Mo ((114) face) by measurement -> work function 4.5 eV
EuO by measurement -> work function 2 eV
ReO3 (film, polycrystalline thin film) by measurement -> work function 6.75 eV
AgAsS2 ((100) face, cleaved facet) by measurement -> work function 5.7 eV
Cu (Fm-3m, fcc) by measurement -> work function 4.6 eV
HfB2 by measurement -> work function 3.85 eV
W (clean surface in vacuum) by measurement -> work function 4.63 eV
Ir (film, approximate) by measurement -> work function 5.3 eV